Measured properties

[lab-measured] Si (amorphous, approximate, unhydrogenated): optical gap = 1.2 eV
[lab-measured] SnO2 (film, direct-gap plot, undoped, spin-coated on quartz, transmission Tauc plot): optical gap = 3.95 eV
[lab-measured] SnSe2 (film, hexagonal, direct allowed transition, polycrystalline film by reactive evaporation, optical absorption Tauc plot): optical gap = 1.4 eV
[lab-measured] Cu2ZnSn(S0.51Se0.49)4 (polycrystal, optical absorption): optical gap = 1.25 eV
[lab-measured] Ca5(PO4)3OH (hydroxyapatite, diffuse reflectance spectroscopy): optical gap = 5.3 eV
[lab-measured] AgBiO3 (diffuse reflectance): optical gap = 0.87 eV
[lab-measured] In2O3 (film, undoped, direct allowed transition, Tauc plot): optical gap = 3.45 eV
[lab-measured] ZnO (film, undoped, absorption edge, reference film of Li-doping series): optical gap = 3.36 eV